The energy gap is 2.72 eV for Pb₃Nb₂O₈ and 0 eV for Pb₄Pt.